Values from experiment

| formula | superconducting temperature [K], experimental |
|---|---|
| Ag0.44Hg0.56 (Hume-Rothery phase (D8_1,2 or 3), complex cubic) | 0.64 |
| Ba(Fe0.92Co0.08)2As2 | 24 |